Measured properties

Task: give the experimental result for Gd80Au20 (amorphous).
Answer: saturation moment per atom 5.6 μB

Q: What saturation moment per atom has been measured for Mg1.1Fe1.8Ti0.1O4 (Fd-3m, polycrystal, spinel, quenched from 1200 C)?
A: 0.291 μB.

Task: give the experimental result for Nd3Fe24.5Cr4.5 (C2/m, powder, 4.2 K).
Answer: saturation moment per atom 1.56 μB

Q: What saturation moment per atom has been measured for Y3Sc0.75Fe4.25O12 (garnet)?
A: 0.36 μB.